Measured properties

According to lab measurements, Nb has a cohesive energy of 174 kcal/mol.
According to lab measurements, Pb (heat of sublimation) has a cohesive energy of 47.5 kcal/mol.
In the laboratory, Eu shows a cohesive energy of 42.4 kcal/mol.
According to lab measurements, Sn (heat of atomization at 300 K or melting point, whichever lower) has a cohesive energy of 72 kcal/mol.
In the laboratory, Ca (Fm-3m, ccp, enthalpy of atomization, 298 K) shows a cohesive energy of 42.81 kcal/mol.
According to lab measurements, Fe (298 K) has a cohesive energy of 99.3 kcal/mol.
In the laboratory, Pb (sublimation energy) shows a cohesive energy of 47.5 kcal/mol.
According to lab measurements, Li (298 K) has a cohesive energy of 38.1 kcal/mol.
In the laboratory, Am (enthalpy of atomization at 300 K, 300 K) shows a cohesive energy of 65 kcal/mol.
According to lab measurements, Sc (hcp, heat of sublimation at 25 C, 298 K) has a cohesive energy of 90.3 kcal/mol.
In the laboratory, Rb (bcc, heat of sublimation) shows a cohesive energy of 19.9 kcal/mol.
In the laboratory, Hg (solid, heat of atomization of solid at melting point) shows a cohesive energy of 15 kcal/mol.
In the laboratory, S (standard enthalpy of atomisation) shows a cohesive energy of 65.7 kcal/mol.
In the laboratory, Ce (fcc, heat of sublimation at 25 C, 298 K) shows a cohesive energy of 101.15 kcal/mol.
According to lab measurements, Be (enthalpy of atomization at 300 K, 300 K) has a cohesive energy of 78 kcal/mol.
In the laboratory, CsI (298 K) shows a cohesive energy of 128.3 kcal/mol.